{"formula": "Sr2FeMoO6 (double perovskite, also described as ferromagnetic)", "source": "lab-measured", "magnetic order": "ferrimagnetic"}